Measured properties

Zr0.88Y0.24O2.12 (ceramic, 12 mol% Y2O3, intermediate conduction mode between 820 and 1170 C, for O, 1093 to 1443 K) by measurement -> activation energy of ionic conduction 0.77 eV
RbHSO4 (for H) by measurement -> activation energy of ionic conduction 0.35 eV
AgI (β, along a, 293 to 363 K) by measurement -> activation energy of ionic conduction 0.4 eV
La0.20Na0.25Li0.15NbO3 (perovskite, nominal composition, for Li) by measurement -> activation energy of ionic conduction 0.41 eV
Ce0.95Y0.05O1.975 (fluorite, Arrhenius energy for anion transport, for O, 873 to 1373 K) by measurement -> activation energy of ionic conduction 0.85 eV
Li3BO3 (for Li) by measurement -> activation energy of ionic conduction 0.76 eV
NaAl11O17 (for Na) by measurement -> activation energy of ionic conduction 0.17 eV
Ag3SI (β, activation energy of motion, for Ag) by measurement -> activation energy of ionic conduction 0.21 eV
KI (extrinsic, low-temperature region, for K) by measurement -> activation energy of ionic conduction 1 eV
Ca10(PO4)6(OH)2 (ceramic, hydroxyapatite, from AC conductivity at relaxation peak maxima, 1-100 kHz; proton conduction suggested, for H) by measurement -> activation energy of ionic conduction 0.78 eV
KI (from fit of sigma, not sigma T, 773 to 953 K) by measurement -> activation energy of ionic conduction 1.8 eV
AgBr (523 to 692 K) by measurement -> activation energy of ionic conduction 0.95 eV
Li1.5Al0.5Ge1.5(PO4)3 (NaSICON, for Li) by measurement -> activation energy of ionic conduction 0.37 eV
CeO2 (1173 to 1573 K) by measurement -> activation energy of ionic conduction 1.4 eV
La0.29Li0.12NbO3 (perovskite-related, bulk (grain interior), approximate value, for Li) by measurement -> activation energy of ionic conduction 0.3 eV
(ZrO2)0.9(Nd2O3)0.1 (from conductivity in air, for O, 873 to 1423 K) by measurement -> activation energy of ionic conduction 1 eV
Na2S (Fm-3m, antifluorite, below 520 C, for Na) by measurement -> activation energy of ionic conduction 0.75 eV
LiBr (polycrystal, 623 to 773 K) by measurement -> activation energy of ionic conduction 1.2 eV
TlCl by measurement -> activation energy of ionic conduction 0.89 eV
Th0.93Ca0.07O1.93 (for O) by measurement -> activation energy of ionic conduction 1.2 eV
La9GdSi6O27 (P63/m, ceramic, apatite, total conductivity, from Arrhenius plot of sigma T, for O) by measurement -> activation energy of ionic conduction 0.87 eV
Ca0.15Zr0.85O1.85 (ceramic, high temperature, near 2000 C, neutral atmosphere, for O) by measurement -> activation energy of ionic conduction 1.3 eV
(ThO2)0.95(CaO)0.05 (Fm-3m, fluorite, for O) by measurement -> activation energy of ionic conduction 1.1 eV
AgBr (from fit of sigma, 413 to 523 K) by measurement -> activation energy of ionic conduction 0.7 eV